Laboratory data

formula & method & elastic constant C44 [GPa] \\
\hline
Si0.49Ge0.51 (300 K) & experiment & 66.6 \\
InAs (zincblende, 300 K) & experiment & 39.6 \\
Cu0.96Zn0.04 (α) & experiment & 74.4 \\
Na (Im-3m, bcc, extrapolated to 4 K from 78-195 K data, 4 K) & experiment & 6.27 \\
Mg2GeO4 (Fd-3m, spinel, 298 K) & experiment & 126 \\
Th (Fm-3m, α, fcc, 240 K) & experiment & 46.63 \\
CeB6 (200 K) & experiment & 81 \\
Mg2Ge (adiabatic, 298 K) & experiment & 47 \\